Q: What magnetic order has been measured for CoFeNiCr (Fm-3m, polycrystal, fcc, 5 K)?
A: ferromagnetic.

Q: What magnetic order has been measured for NpB4 (P4/mbm, ThB4 type)?
A: antiferromagnetic.

Task: give the experimental result for Pb3Mn2WO9 (perovskite).
Answer: magnetic order ferrimagnetic

Task: give the experimental result for HoMo6S8 (Chevrel phase).
Answer: magnetic order ferromagnetic

Q: What magnetic order has been measured for K2CuCl4(H2O)2 (tetragonal)?
A: ferromagnetic.

Task: give the experimental result for Nd0.5Sr0.5MnO3 (charge-ordered low-temperature state).
Answer: magnetic order antiferromagnetic

Task: give the experimental result for Co2ZrSn.
Answer: magnetic order ferromagnetic

Q: What magnetic order has been measured for BaFe2As2 (Fmmm, orthorhombic, spin-density wave)?
A: antiferromagnetic.

Q: What magnetic order has been measured for EuCu3Fe4O12 (perovskite)?
A: antiferromagnetic.

Task: give the experimental result for Fe0.35NbS2 (P6322, zigzag phase).
Answer: magnetic order antiferromagnetic

Task: give the experimental result for Na2IrO3 (C2/m, zigzag).
Answer: magnetic order antiferromagnetic

Task: give the experimental result for Sm0.37Gd2Dy0.63Fe5O12 (Ia-3d, garnet).
Answer: magnetic order ferrimagnetic

Q: What magnetic order has been measured for ErCoSi2 (Cmcm, CeNiSi2 type)?
A: antiferromagnetic.

Q: What magnetic order has been measured for Rb(Zn0.78Li0.15Mn0.07)4As3?
A: ferromagnetic.

Q: What magnetic order has been measured for K2CuCl4(H2O)2 (P42/mnm, K2CuCl4·2H2O type)?
A: ferromagnetic.

Q: What magnetic order has been measured for GdCr6Al6 (I4/mmm, ThMn12 type)?
A: ferromagnetic.

Task: give the experimental result for Mn0.55Al0.45 (P4/mmm, CuAu (L1_0) type, excess Mn on Al sites antiparallel).
Answer: magnetic order ferrimagnetic

Q: What magnetic order has been measured for Sr2IrO4 (K2NiF4 type)?
A: antiferromagnetic.

Q: What magnetic order has been measured for FeTe0.85 (itinerant, spin density wave)?
A: antiferromagnetic.

Task: give the experimental result for CsFeF4.
Answer: magnetic order antiferromagnetic

Q: What magnetic order has been measured for La0.5Ca0.5MnO3 (CE-type, below 135 K)?
A: antiferromagnetic.

Q: What magnetic order has been measured for Co0.1Fe0.9Cr2S4 (Fd-3m, cubic spinel)?
A: ferrimagnetic.

Q: What magnetic order has been measured for Sr2CrO4 (powder)?
A: antiferromagnetic.

Task: give the experimental result for Mn1.08Bi (quenched high-temperature phase (QHTP), quenched, metastable).
Answer: magnetic order ferromagnetic

Task: give the experimental result for ErTiO3 (powder, colinear, R and Ti moments antiparallel along [001]).
Answer: magnetic order ferrimagnetic

Task: give the experimental result for PuAs (Fm-3m, NaCl type).
Answer: magnetic order ferromagnetic

Q: What magnetic order has been measured for MnAl (τ, L1_0)?
A: ferromagnetic.

Q: What magnetic order has been measured for Y2Co7B3 (P6/mmm)?
A: ferromagnetic.

Task: give the experimental result for NpIr2 (Fd-3m, cubic Laves phase (MgCu2 type)).
Answer: magnetic order antiferromagnetic

Q: What magnetic order has been measured for K0.8Fe1.6Se2 (blocked antiferromagnetic order)?
A: antiferromagnetic.

Task: give the experimental result for NiSO4 (CrVO4 type).
Answer: magnetic order antiferromagnetic

Q: What magnetic order has been measured for NdIr2 (Fd-3m, C15 Laves)?
A: ferromagnetic.